Experimental results

Researchers measured Al2O3 (ceramic, 99.5% Al2O3, dense, 298 to 473 K) and found that its linear thermal expansion coefficient is 6.9 10⁻⁶/K.
Researchers measured TiB2 (along c, 300 to 1300 K) and found that its linear thermal expansion coefficient is 10.27 10⁻⁶/K.
Researchers measured Cu (polycrystal, 99.99% oxygen-free copper, as-manufactured rod, 293 K) and found that its linear thermal expansion coefficient is 17.7 10⁻⁶/K.
When Ti (P63/mmc, α (cph), along c, 298 to 973 K) is measured, the linear thermal expansion coefficient is 10.65 10⁻⁶/K.
When Al6Si2O13 is measured, the linear thermal expansion coefficient is 4.2 10⁻⁶/K.
When ZrC (cubic) is measured, the linear thermal expansion coefficient is 6.66 10⁻⁶/K.
When Ge (Fd-3m, diamond, 273 to 573 K) is measured, the linear thermal expansion coefficient is 6.1 10⁻⁶/K.
When SiO2 (amorphous, 273 to 303 K) is measured, the linear thermal expansion coefficient is 0.42 10⁻⁶/K.